compound	shear modulus (experimental) [GPa]
VC (polycrystal, 298 K)	163
Al (representative value)	24
Ag3AsS3 (R3c, proustite, isotropic average, 298 K)	11
Y2Fe14B (isotropic material, 298 K)	66.9
BaSO4 (Pnma, polycrystal, barite, natural massive barite)	22.8
NaF (Fm-3m)	30.7
CaCO3 (R-3c, calcite)	30.3
CaO (300 K)	80.59
Cu (298 K)	47.6
V	48.3
Al (representative value)	25.5
ReO3 (cubic, Hill average from single-crystal elastic constants, 300 K)	110.4